- Pb0.85Sr0.15ZrO3 (ceramic): static permittivity (measured) 81
- Al2O3 (film, RF sputtered): static permittivity (measured) 8